When Zn (hcp) is measured, the elastic constant C33 is 61 GPa. When BaSO4 (barite, 298 K) is measured, the elastic constant C33 is 104 GPa.